Experiments find that SiO2 (quartz) has a hardness of 800 kgf/mm².

Experiment gives Mo40Fe40B20 (amorphous, metallic glass) a hardness of 1950 kgf/mm².

Experiments find that ZnTe (F-43m, zincblende) has a hardness of 82 kgf/mm².